Laboratory data

formula & method & density [g/cm³] \\
\hline
Mg1.32Fe0.68SiO4 (Pnma, olivine) & experiment & 3.6 \\